For AuTl₂, the band gap is zero. With a band gap of 0.74 eV, TlSe is a semiconductor. What is the band gap of Tl₃AsSe₃? It is 1.3 eV. Consider TlCl, which has a band gap of 3.2 eV.